Reported measurements

In the laboratory, Lu2V2O7 (Fd-3m, pyrochlore) shows a Curie temperature of 73 K.
In the laboratory, (SrRuO3)0.6(LaRhO3)0.4 shows a Curie temperature of 50 K.
In the laboratory, Fe83B17 (amorphous) shows a Curie temperature of 600 K.
According to lab measurements, DyAl2 (listed as T_C or temperature of peak magnetocaloric effect) has a Curie temperature of 63.9 K.
In the laboratory, La0.7Ca0.3CoO3 (polycrystal, perovskite, approximate; cluster ferromagnet) shows a Curie temperature of 150 K.
According to lab measurements, Y3Fe5O12 (Ia-3d, garnet) has a Curie temperature of 553 K.
According to lab measurements, Dy (P63/mmc, hcp, helical to ferromagnetic transition) has a Curie temperature of 87 K.
According to lab measurements, Fe3C (Pnma, cementite, approximate value) has a Curie temperature of 490 K.
According to lab measurements, (Cr0.8Mn0.2)2GeC has a Curie temperature of 270 K.
In the laboratory, Fe70Cr10B20 (amorphous) shows a Curie temperature of 365 K.
According to lab measurements, Gd3Fe5O12 (approximate) has a Curie temperature of 560 K.
In the laboratory, SmCo1.4Cu3.6 (annealed 650 C, one week) shows a Curie temperature of 210 K.
In the laboratory, Fe4(Fe(CN)6)3(H2O)15 (Prussian blue) shows a Curie temperature of 5.5 K.
According to lab measurements, La(Fe0.9Si0.1)13B0.1 (Fm-3c, NaZn13 type) has a Curie temperature of 196 K.
According to lab measurements, EuFe4Sb12 (Im-3, filled skutterudite) has a Curie temperature of 84 K.
In the laboratory, PrFe10Mo2 (I4/mmm, ThMn12 type) shows a Curie temperature of 385 K.